[lab-measured] Li4HgSn2Se7 (monoclinic, 153 K): monoclinic angle β = 93 °
[lab-measured] GeSnS3 (stangersite, monoclinic): monoclinic angle β = 105 °
[lab-measured] IF4Sb2F11: monoclinic angle β = 113 °
[lab-measured] ThTe3 (ZrSe3 type): monoclinic angle β = 98 °
[lab-measured] RbDy(WO4)2 (monoclinic): monoclinic angle β = 99 °
[lab-measured] Gd2SiO5 (monoclinic P21/c): monoclinic angle β = 108 °
[lab-measured] CuTe2Br (CuTe2Cl type): monoclinic angle β = 135 °
[lab-measured] Na3Au(S2O3)2(H2O)2 (monoclinic): monoclinic angle β = 99 °
[lab-measured] CsLa(SO4)2(H2O)4: monoclinic angle β = 95 °
[lab-measured] Mg5Si2O10H2 (chondrodite): monoclinic angle β = 109 °
[lab-measured] Cu(IO3)2 (α, 298 K): monoclinic angle β = 96 °
[lab-measured] Rb2Ag2GeS4 (monoclinic): monoclinic angle β = 116 °
[lab-measured] Ca7.97Mg9.47Fe0.56P12O48 (stanfieldite, natural meteorite crystal, composition from structure refinement): monoclinic angle β = 100 °
[lab-measured] Gd12I17C6: monoclinic angle β = 90 °
[lab-measured] CsV(P2O7): monoclinic angle β = 105 °
[lab-measured] Cs2U2O7 (α): monoclinic angle β = 112 °
[lab-measured] Sr2CdWO6 (double perovskite): monoclinic angle β = 90 °
[lab-measured] AgMo5P8O33: monoclinic angle β = 90 °
[lab-measured] Cu3Ag2Pb3Bi7S16 (berryite): monoclinic angle β = 102 °
[lab-measured] Pb4(SO4)(CO3)2(OH)2 (leadhillite): monoclinic angle β = 90 °
[lab-measured] K1.6Rb0.4Hg3Ge2S8 (monoclinic): monoclinic angle β = 95 °
[lab-measured] Ni3Sn4: monoclinic angle β = 105 °
[lab-measured] Ba3P6O18(H2O)8: monoclinic angle β = 120 °
[lab-measured] GeS2 (β (low-temperature form)): monoclinic angle β = 120 °
[lab-measured] PuF4 (ZrF4 type): monoclinic angle β = 126 °
[lab-measured] MoO2 (monoclinic distorted rutile, 298 K): monoclinic angle β = 121 °
[lab-measured] SrMn8O16 (strontiomelane, P21/n setting): monoclinic angle β = 91 °
[lab-measured] SiO2 (RUB-3 (RTH), porosil framework, may contain organic template): monoclinic angle β = 102 °
[lab-measured] TeCl4 (monoclinic): monoclinic angle β = 116 °
[lab-measured] ZnNaPO4 (beryllonite type): monoclinic angle β = 90 °
[lab-measured] NaFe3Si8O20(OH)2(H2O)5 (tuperssuatsiaite): monoclinic angle β = 104 °
[lab-measured] YbBr3(H2O)6 (monoclinic): monoclinic angle β = 93 °